palladium(II) sulfide (PdS)
Bandgap: 1.6 eV

polonium (Po)
Bandgap: 0 eV